By experiment, one obtains for TiO2 (film, anatase, N-doped, indirect allowed transition, Tauc plot) an optical gap of 3.02 eV. Measurements on AlB12 (α, tetragonal, optical absorption, 300 K) yield an optical gap of 1.9 eV. Measurements on SbSI (optical absorption) yield an optical gap of 1.92 eV. Measurements on Ti0.995Ta0.005O1.987N0.013 (I41/amd, film, anatase, sputtered) yield an optical gap of 3.16 eV. By experiment, one obtains for SnS (film, orthorhombic, annealed at 573 K, 400 nm thick, thermally evaporated, UV/Visible absorption) an optical gap of 1.6 eV. By experiment, one obtains for NaCl an optical gap of 8.75 eV. Measurements on CdS (film, cubic (zincblende), chemical bath deposited on glass, annealed in N2 at 400 C, optical transmission and reflection, 298 K) yield an optical gap of 2.35 eV. By experiment, one obtains for ZnO (film, doped with 3 mol% Al, Burstein-Moss shifted) an optical gap of 3.38 eV.